CuInTe2 (I-42d, chalcopyrite) | lab-measured | Debye temperature 156 K
ZnTe (cubic) | lab-measured | Debye temperature 225 K
Zn (high-temperature value, T > theta/5, calorimetric) | lab-measured | Debye temperature 245 K
KCl0.62Br0.38 (elastic) | lab-measured | Debye temperature 201 K
Ca (calorimetric, 118.4 K) | lab-measured | Debye temperature 229 K
Pb (high-T fit to heat capacity near half the Debye temperature, calorimetric) | lab-measured | Debye temperature 90 K
KBr (Fm-3m, rock salt, from room-temperature elastic constants, Hill average, elastic, 300 K) | lab-measured | Debye temperature 170.4 K
Ag (from heat capacity near half the Debye temperature, calorimetric) | lab-measured | Debye temperature 220 K
Au (fitted where Cv is about half the Dulong-Petit value, calorimetric) | lab-measured | Debye temperature 170 K
Sn (low-temperature limit, normal state, calorimetric) | lab-measured | Debye temperature 200 K
Pd (from the -2 moment of the phonon spectrum (Debye-Waller type)) | lab-measured | Debye temperature 272 K
Er (effective value at T near half the Debye temperature, calorimetric) | lab-measured | Debye temperature 165 K